Laboratory data

When Pu (I4/mmm, δ', body-centered tetragonal, high-temperature phase) is measured, the resistivity is 105 μΩ cm.

When Nb0.733Sn0.267 (vapour-deposited on wire, 300 K) is measured, the resistivity is 70 μΩ cm.

Researchers measured Ti (P63/mmc, polycrystal, hcp (α), 200 K) and found that its resistivity is 26.5 μΩ cm.

Researchers measured OsO2 (approximate value, 300 K) and found that its resistivity is 60 μΩ cm.

When WSi2 (film, film annealed at 1000 C) is measured, the resistivity is 40 μΩ cm.

Researchers measured CoSi2 and found that its resistivity is 24 μΩ cm.

Researchers measured V (ideal, residual resistivity subtracted, 160 K) and found that its resistivity is 9.5 μΩ cm.

Researchers measured Pd17Se15 (300 K) and found that its resistivity is 310 μΩ cm.